Values from experiment

According to lab measurements, As (α (metallic, rhombohedral), along c, 293 K) has a resistivity of 35.6 μΩ cm. In the laboratory, Tc (298 K) shows a resistivity of 20 μΩ cm. According to lab measurements, TaN (hexagonal, 2840 K) has a resistivity of 116 μΩ cm. In the laboratory, As (α (grey, rhombohedral), 298 K) shows a resistivity of 37 μΩ cm.